Values from experiment

By experiment, one obtains for Na2SO4 (Na2SO4(I) type, high-temperature hexagonal phase) a unit cell of a = 5.41 Å, c = 7.21 Å.
Measurements on TaS3 (orthorhombic, normal form) yield a unit cell of a = 36.8 Å, c = 3.34 Å.
Measurements on NaFe3(OH)6(SO4)2 (R-3m, natrojarosite) yield a unit cell of a = 7.33 Å, c = 16.75 Å.
By experiment, one obtains for Sm1.1316Fe4B4 (P42/n, commensurate superstructure cell, 298 K) a unit cell of c = 58.69 Å.
By experiment, one obtains for Sn2Fe (I4/mcm, CuAl2 type) a unit cell of a = 6.53 Å, c = 5.32 Å.
By experiment, one obtains for Ni5.46GeSe2 (tetragonal, 298 K) a unit cell of a = 3.61 Å, c = 18.28 Å.
Measurements on YBa2Cu2.89Al0.11O7 (nominal O7, oxygen content not determined) yield a unit cell of a = 3.85 Å, b = 3.85 Å, c = 11.66 Å.
By experiment, one obtains for CaFe0.476Mg0.524(CO3)2 (R-3, ankerite) a unit cell of a = 4.82 Å, c = 16.11 Å.
Measurements on LaNi5 (P6/mmm, D2d) yield a unit cell of c = 4 Å.
Measurements on ErB100 (cubic) yield a unit cell of a = 23.43 Å.
Measurements on Sm10Si6O24N2 (hexagonal) yield a unit cell of c = 6.98 Å.
Measurements on Cs2TeBr6 (Fm-3m, cubic) yield a unit cell of a = 10.92 Å.
Measurements on Ti3Al (P63/mmc, D019) yield a unit cell of a = 5.73 Å, c = 4.57 Å.
By experiment, one obtains for Y2Ni17 a unit cell of a = 8.31 Å, c = 8.04 Å.
By experiment, one obtains for ZrW2O8 (cubic, 300 K) a unit cell of a = 9.16 Å.
Measurements on InCl (P213, cubic) yield a unit cell of a = 12.37 Å.